Measured properties

Experiments find that (Mo0.5Ru0.5)80P20 (amorphous, zero field) has a superconducting temperature of 5.4 K.